Values from experiment

[experimental] Ni (commercial purity, typical value): Young's modulus = 207 GPa
[experimental] Mg2B2O5 (whisker, along whisker axis): Young's modulus = 265 GPa
[experimental] V (wrought, annealed, 298 K): Young's modulus = 138 GPa
[experimental] Ti (hexagonal): Young's modulus = 101 GPa
[experimental] SiC (whisker, tensile along whisker axis): Young's modulus = 480 GPa
[experimental] Al2O3 (ceramic, 99.5% purity, 298 K): Young's modulus = 359 GPa
[experimental] Fe3Al (DO3): Young's modulus = 141 GPa
[experimental] ZnS (polycrystal, CVD): Young's modulus = 75 GPa
[experimental] Y1.82Th0.09O2.91 (ceramic, single-phase Y2O3 + 9 mol% ThO2, under 1% porosity, 673 K): Young's modulus = 166 GPa
[experimental] Si (quasi-isotropic, 298 K): Young's modulus = 162 GPa
[experimental] U (α): Young's modulus = 205 GPa
[experimental] Al2O3 (ceramic, sintered): Young's modulus = 372 GPa
[experimental] Ce: Young's modulus = 34 GPa
[experimental] Ni (293 K): Young's modulus = 219 GPa
[experimental] Cu (film, electroplated, sulfate bath): Young's modulus = 108 GPa
[experimental] TiN (film): Young's modulus = 250 GPa
[experimental] SiC (ceramic, β, hot pressed): Young's modulus = 425 GPa
[experimental] Al (pure, soft): Young's modulus = 72 GPa
[experimental] CaCO3 (in the basal plane): Young's modulus = 88 GPa
[experimental] Ta (wire, 0.1 cm diameter): Young's modulus = 193 GPa
[experimental] Si3N4 (ceramic, commercial gas-pressure sintered and HIPed ceramic): Young's modulus = 310 GPa
[experimental] Ge (n-type, 16.6 ohm cm, along [111]): Young's modulus = 155 GPa
[experimental] CaCO3 (polycrystal, pressed powder compact, 8 um particles, extrapolated to zero porosity): Young's modulus = 88 GPa
[experimental] ZrC (ceramic, cubic, polycrystal average computed from measured single-crystal data, 293 K): Young's modulus = 407 GPa